{"formula": "SiO2 (quartz, effective coefficient, x-cut)", "source": "experimental", "piezoelectric coefficient d11 [pC/N]": 2.17}
{"formula": "HgS (cinnabar)", "source": "experimental", "piezoelectric coefficient d11 [pC/N]": 19.1}
{"formula": "SiO2 (low-temperature quartz)", "source": "experimental", "piezoelectric coefficient d11 [pC/N]": -2.25}